Values from experiment

[measured] Si3N4 (amorphous, film, LPCVD film, deposited at 835 C, tensile stress 226 MPa): Young's modulus = 276 GPa
[measured] BaTiO3 (ceramic, poled ceramic of density 5.5 g/cm3): Young's modulus = 110 GPa
[measured] Si3N4 (ceramic, approximate typical value): Young's modulus = 241 GPa
[measured] Fe (whiskers): Young's modulus = 200 GPa
[measured] Ta (1273 K): Young's modulus = 155 GPa
[measured] ZrO2 (monoclinic): Young's modulus = 241 GPa
[measured] SiB4 (R-3m, boron-carbide type, 300 K): Young's modulus = 280 GPa
[measured] Al72Pd19.5Mn8.5 (icosahedral quasicrystal): Young's modulus = 181 GPa
[measured] AlN (P63mc, wurtzite): Young's modulus = 329 GPa
[measured] HfC0.97 (preferred value): Young's modulus = 462 GPa
[measured] Si (derived from measured stiffness coefficients, along [100]): Young's modulus = 129.5 GPa
[measured] Al (fcc, derived from single-crystal elastic constants, along [331]): Young's modulus = 73.6 GPa
[measured] Cr (polycrystal, swaged arc-cast electrolytic metal, recrystallized at 1200 C, 673 K): Young's modulus = 227 GPa
[measured] Al2O3 (ceramic, hot-pressed, 99+% pure): Young's modulus = 390 GPa
[measured] Pd77.5Cu6Si16.5 (amorphous): Young's modulus = 93.7 GPa
[measured] Zr: Young's modulus = 93 GPa
[measured] Si (Fd-3m, diamond, along [011]): Young's modulus = 169 GPa
[measured] TaBe12 (tetragonal, 1644 K): Young's modulus = 96.5 GPa
[measured] C60 (298 K): Young's modulus = 20 GPa
[measured] Zr0.97Y0.06O2.03 (ceramic, tetragonal, static modulus, Y-TZP with 3 mol% Y2O3, second material, 298 K): Young's modulus = 205 GPa
[measured] U (polycrystal, extruded in γ phase, tested at room temperature, 298 K): Young's modulus = 205 GPa
[measured] Ti (P63/mmc, α, hexagonal close-packed, 298 K): Young's modulus = 114.8 GPa
[measured] BN (ceramic, α, hot-pressed, parallel to pressing direction, 1273 K): Young's modulus = 11.38 GPa
[measured] Ir (Fm-3m, fcc, 293 K): Young's modulus = 517 GPa